Measured properties

## CaHPO4(H2O)2 (298 K)
Experimental results
heat capacity: 197 J/(mol K)

## Mg (293 K)
Experimental results
heat capacity: 25 J/(mol K)

## Fe2O3 (R-3c, hematite, 298 K)
Experimental results
heat capacity: 104 J/(mol K)

## Si (cubic)
Experimental results
heat capacity: 21 J/(mol K)

## YBa2Cu3O6.9 (ceramic, orthorhombic, 297 K)
Experimental results
heat capacity: 286 J/(mol K)

## LiFeO2 (298 K)
Experimental results
heat capacity: 83 J/(mol K)

## C (amorphous, room temperature or 0-100 C mean)
Experimental results
heat capacity: 10 J/(mol K)

## As2Se3 (amorphous, 300 K)
Experimental results
heat capacity: 120 J/(mol K)